Laboratory data

compound & method & effective paramagnetic moment [μB] \\
\hline
Rb2CuF4 (from Curie-Weiss law, for Cu) & experiment & 1.99 \\
K4Fe(CN)6 (low-spin d6, only temperature-independent paramagnetism, for Fe, 300 K) & experiment & 0.35 \\